Measured properties

In the laboratory, ThCl4 (I41/amd, tetragonal) shows a density of 4.59 g/cm³.
In the laboratory, Ti3SiC2 (hexagonal MAX phase, theoretical density) shows a density of 4.48 g/cm³.
In the laboratory, Al4(PO4)3(OH)3 (C2/c, trolleite, from X-ray cell) shows a density of 3.08 g/cm³.
According to lab measurements, Hg5In2Se8 (cubic, from X-ray lattice parameters) has a density of 7.3918 g/cm³.
According to lab measurements, Cr2(SO4)3 has a density of 3 g/cm³.
In the laboratory, Na2Fe(CN)5NO(H2O)2 (orthorhombic, 298 K) shows a density of 1.687 g/cm³.
According to lab measurements, Fe3Si has a density of 7.24 g/cm³.
In the laboratory, TiO1.32 (NaCl-related) shows a density of 4.713 g/cm³.
According to lab measurements, SiO2 (low tridymite (orthorhombic)) has a density of 2.26 g/cm³.
In the laboratory, Zr (Im-3m, β, 1135 K) shows a density of 6.444 g/cm³.
According to lab measurements, MoSi2 (pore-free) has a density of 6.2 g/cm³.
According to lab measurements, C (Fd-3m, diamond, theoretical density from lattice constant) has a density of 3.514 g/cm³.
In the laboratory, Al2O3 (polycrystal, α, fibre, over 99 wt% Al2O3, manufacturer data) shows a density of 3.9 g/cm³.
According to lab measurements, Eu (given as specific gravity) has a density of 5.24 g/cm³.
According to lab measurements, AgInP2O7 (monoclinic, calculated from X-ray cell) has a density of 4.67 g/cm³.
According to lab measurements, Ba3Ce2(CO3)5F2 (cebaite, calculated from X-ray cell) has a density of 4.81 g/cm³.